Experiments find that Cs2Mo6S6 (P63/m) has a unit cell of c = 4.42 Å. Experiment gives Ni3Pb2S2 (shandite) a unit cell of a = 5.576 Å, c = 13.658 Å. Experiment gives TlInGeSe4 (monoclinic) a unit cell of a = 7.586 Å, b = 12.134 Å, c = 18.023 Å. Experiment gives AlPO4 (berlinite (trigonal), 858 K) a unit cell of a = 5.039 Å, c = 11.061 Å. Experiments find that Yb14Hg51 (Gd14Ag51 type) has a unit cell of a = 13.41 Å. Experiment gives Ti5O9 (triclinic, 298 K) a unit cell of a = 5.569 Å. Experiment gives Al12N10O3 (2Hδ) a unit cell of a = 3.077 Å, c = 5.268 Å. Experiments find that As (R-3m, arsenic structure, 299 K) has a unit cell of a = 3.76 Å, c = 10.555 Å. Experiment gives Fe3O4 (Fd-3m, cubic) a unit cell of a = 8.394 Å. Experiments find that Hg (R-3m, solid, below melting point) has a unit cell of a = 3.46 Å, c = 6.71 Å. Experiment gives RbMgF3 (P63/mmc, 6L hexagonal perovskite) a unit cell of a = 5.857 Å, c = 14.259 Å. Experiments find that Ca12Al14O33 (α (mayenite), cubic) has a unit cell of a = 11.982 Å. Experiment gives Gd3Si3Al3O12N2 (P321, powder, U-phase, nominal composition, slightly variable) a unit cell of a = 7.882 Å, c = 4.847 Å. Experiment gives NdRu2Al10 (YbFe2Al10 type) a unit cell of a = 9.115 Å, b = 10.261 Å, c = 9.152 Å. Experiments find that Ag2Te (cubic, high-temperature phase above 137 C) has a unit cell of a = 6.57 Å. Experiments find that NH4MgF3 (Pm-3m, cubic perovskite, 298 K) has a unit cell of a = 4.056 Å. Experiment gives CaFe3O(Si2O7)(OH) (ilvaite, orthorhombic, high-temperature form, above 70 C) a unit cell of a = 13.005 Å, b = 8.818 Å, c = 5.853 Å. Experiments find that LiSr4(BN2)3 (cubic) has a unit cell of a = 7.456 Å. Experiment gives CsAgInF6 (Fd-3m, RbNiCrF6 type) a unit cell of a = 10.84 Å. Experiment gives Cu7.17SiSe5.17I0.83 (cubic) a unit cell of a = 10.346 Å. Experiments find that La2Li0.5Ni0.5O4 (I4/mmm, K2NiF4 type) has a unit cell of a = 3.756 Å, c = 12.87 Å. Experiment gives Nd2O3 (hexagonal) a unit cell of a = 3.848 Å, c = 6.002 Å. Experiment gives RbTiOPO4 a unit cell of a = 12.964 Å. Experiment gives SmNiGa (TiNiSi type) a unit cell of a = 6.958 Å, b = 4.335 Å, c = 7.384 Å.